Experimental results

- Be(OH)2 (α, 298.15 K): standard entropy (experimental) 51.9 J/(mol K)
- FeCr2O4 (298 K): standard entropy (experimental) 146.9 J/(mol K)
- Ga (orthorhombic, 298 K): standard entropy (experimental) 40.8 J/(mol K)
- BeAl2O4 (chrysoberyl, 298.15 K): standard entropy (experimental) 66.27 J/(mol K)